{"formula": "B12P2 (polycrystal, impure oligocrystalline sample, partly limited by extrinsic scattering, 298 K)", "source": "measured", "thermal conductivity [W/(cm K)]": 0.38}
{"formula": "Cr (1400 K)", "source": "measured", "thermal conductivity [W/(cm K)]": 0.611}
{"formula": "Sn (tetragonal, 298 K)", "source": "measured", "thermal conductivity [W/(cm K)]": 0.668}
{"formula": "Au (at least 99.9% pure, 1200 K)", "source": "measured", "thermal conductivity [W/(cm K)]": 2.62}
{"formula": "Mn1.41Fe1.59O4 (zero applied field; composition from metal analysis, along [-410], 24.5 K)", "source": "measured", "thermal conductivity [W/(cm K)]": 0.0265}
{"formula": "SrO (Fm-3m, rocksalt, 298 K)", "source": "measured", "thermal conductivity [W/(cm K)]": 0.12}
{"formula": "Fe (1200 K)", "source": "measured", "thermal conductivity [W/(cm K)]": 0.282}
{"formula": "BeO (ceramic, sintered, 99.5% purity)", "source": "measured", "thermal conductivity [W/(cm K)]": 2.4}
{"formula": "CaCO3 (R-3c, calcite, in the basal plane, 273.2 K)", "source": "measured", "thermal conductivity [W/(cm K)]": 0.0429}
{"formula": "PbTe (Fm-3m, rocksalt, 298 K)", "source": "measured", "thermal conductivity [W/(cm K)]": 0.025}
{"formula": "Si (300 K)", "source": "measured", "thermal conductivity [W/(cm K)]": 1.42}
{"formula": "CaSnO3 (specimen density 5.08 g/cm3, 0.57% water absorption, second run, 374 K)", "source": "measured", "thermal conductivity [W/(cm K)]": 0.0298}
{"formula": "C (diamond, CVD single crystal, 298 K)", "source": "measured", "thermal conductivity [W/(cm K)]": 23}
{"formula": "Li0.05Ni0.95O (p-type thermoelectric material, 1373 K)", "source": "measured", "thermal conductivity [W/(cm K)]": 0.035}
{"formula": "W (99.99+% pure, 1500 K)", "source": "measured", "thermal conductivity [W/(cm K)]": 1.09}
{"formula": "Rh (1000 K)", "source": "measured", "thermal conductivity [W/(cm K)]": 1.21}
{"formula": "C (Fd-3m, diamond, type IIa, unirradiated, 450 K)", "source": "measured", "thermal conductivity [W/(cm K)]": 12.3}
{"formula": "Al (polycrystal, annealed, EC grade (1350) commercial-purity aluminium)", "source": "measured", "thermal conductivity [W/(cm K)]": 2.34}
{"formula": "Ba8Ga16Ge30 (lattice part, 298 K)", "source": "measured", "thermal conductivity [W/(cm K)]": 0.016}
{"formula": "Al2O3 (ceramic, averaged over window operating temperatures)", "source": "measured", "thermal conductivity [W/(cm K)]": 0.2}
{"formula": "Fe3O4 (magnetite, annealed, vacancy concentration 2e17 cm-3, 79.85 K)", "source": "measured", "thermal conductivity [W/(cm K)]": 0.278}
{"formula": "AlN (hexagonal, 300 K)", "source": "measured", "thermal conductivity [W/(cm K)]": 2.5}
{"formula": "Ta (Im-3m, bcc, 300 K)", "source": "measured", "thermal conductivity [W/(cm K)]": 0.58}
{"formula": "Y (P63/mmc, hcp, 300 K)", "source": "measured", "thermal conductivity [W/(cm K)]": 0.17}